Laboratory data

formula, source, unit cell
WC (simple hexagonal), measured, "a = 2.9 Å, c = 2.831 Å"
S (gamma monoclinic), measured, "a = 13.96 Å, b = 13.16 Å, c = 9.29 Å"
FeNb3S6 (edgarite), measured, "a = 5.771 Å, c = 12.19 Å"
"FeSb (P63/mmc, NiAs type, composition may deviate from nominal)", measured, "a = 4.06 Å, c = 5.13 Å"
CuAs2 (paxite), measured, "a = 5.839 Å, b = 5.111 Å, c = 8.084 Å"
Al2(WO4)3 (orthorhombic), measured, "a = 12.588 Å, b = 9.055 Å, c = 9.127 Å"
"Ba3TbRu2O9 (P63/mmc, 6H perovskite)", measured, "a = 5.837 Å, c = 14.422 Å"
"CdS (F-43m, zinc blende, 300 K)", measured, a = 5.832 Å